compound	unit cell (measured)
Ba(Ca0.5Te0.5)O3 (Fm-3m, (NH4)3FeF6 type)	a = 8.393 Å
Ba(UO2)2(PO4)2(H2O)10 (P4/nnc, uranocircite II)	a = 7.01 Å, c = 20.46 Å
WO2.98 (monoclinic, 298 K)	a = 7.354 Å, b = 7.569 Å, c = 3.854 Å
K2SeO4(SbF3)2(H2O)	a = 12.374 Å, b = 14.796 Å, c = 5.929 Å
Na0.69Fe(Fe(CN)6)0.93 (Fm-3m, cubic, contains 18 wt% water)	a = 10.22 Å
Ca2Al2Si3O10(OH)2 (prehnite)	a = 4.65 Å, b = 5.49 Å, c = 18.52 Å
ThSi2 (I41/amd, tetragonal)	a = 4.134 Å, c = 14.374 Å
Sr (BCC, above 557 C)	a = 4.84 Å
TiP (P63/mmc, TiAs type, 298 K)	a = 3.513 Å, c = 11.75 Å
PrGa2 (P6/mmm, AlB2 type)	a = 4.272 Å, c = 4.298 Å
Ba(Bi0.5Ta0.5)O3 (Fm-3m, (NH4)3FeF6 type ordered perovskite)	a = 8.568 Å
Sn2P2S6 (monoclinic, second modification)	a = 6.513 Å
GaTe (monoclinic)	a = 17.44 Å, b = 4.077 Å, c = 10.456 Å
Na2SbF5 (orthorhombic)	a = 5.451 Å, b = 11.234 Å, c = 8.083 Å
Ni2PSn (T5, Ni2PSn type)	b = 3.586 Å
CoAs2 (C18)	a = 5.051 Å, b = 5.873 Å